composition, source, isomer shift [mm/s]
"Fe3O4 (magnetite, against alpha-Fe; tetrahedral Fe(III) site, for Fe, 140 K)", experimental, 0.38
"TeO2 (relative to I-125 in Cu source, for Te)", experimental, 0.8
"Fe3(OH)6Cl (green rust GR1, Fe(II) doublet D1, vs alpha-Fe at ambient, for Fe, 20 K)", experimental, 1.31
"CoFeF5(H2O)2 (Fe3+ site, relative to metallic iron at RT, for Fe, 293 K)", experimental, 0.48
"Mg0.12Fe0.85Ca0.02SiO3 (orthopyroxene, against metallic iron, Fe2+ at M1 site, for Fe, 77 K)", experimental, 1.29
"EuAl2 (153Eu 97-keV transition, relative to Eu2O3, for Eu, 4.2 K)", experimental, 9.3
"CrI3 (129I, relative to ZnTe, for I, 77 K)", experimental, 0.23
"Fe2O3 (relative to iron metal at room temperature, for Fe, 77 K)", experimental, 0.5
"K3Fe(CN)6 (against sodium nitroprusside, for Fe)", experimental, 0.13
"Fe2O3 (γ, against Cr; A site, for Fe, 300 K)", experimental, 0.33
"Eu3Fe5O12 (garnet, against Eu2O3, for Eu, 298 K)", experimental, 0.5
"FeS (powder, troilite, relative to alpha-Fe at 295 K; in Vengerovo H5 chondrite, for Fe, 295 K)", experimental, 0.773
"SrFe3Cr9O19 (12k site, relative to Rh, paramagnetic, for Fe, 467 K)", experimental, 0.06
"SnCl4(H2O)5 (relative to SnO2, for Sn)", experimental, 0.25
"InSb (relative to Ni21Sn2B6 (Sn-121) source, for Sb, 80 K)", experimental, -1.74
"Fe(OH)2 (vs α-Fe, for Fe, 298 K)", experimental, 1.18
"Fe0.924Mn0.076 (polycrystal, bcc, relative to alpha-Fe; Fe with 2 or more Mn nearest neighbours, for Fe, 298 K)", experimental, -0.037
"NpAs2 (237Np, against NpAl2, for Np, 4.2 K)", experimental, 3
"SnS2 (berndtite, against SnO2; octahedral Sn4+, for Sn, 298 K)", experimental, 1.03
"Tl2Ca2Ba2(Cu0.98Fe0.02)3O10 (powder, 2223, tetragonal, relative to α-Fe; doublet 2, 48% area, for Fe, 298 K)", experimental, 0.081
"Sn (β, 119Sn, against BaSnO3 at 77 K, for Sn)", experimental, 2.559
"XeF2 (solid, against NaI(129) source, liquid helium temperature, zero within error, for Xe)", experimental, 0
"FeOCl (polycrystal, relative to iron metal, for Fe, 300 K)", experimental, 0.369
"Pd3Sn (119Sn, relative to SnO2, for Sn)", experimental, 1.76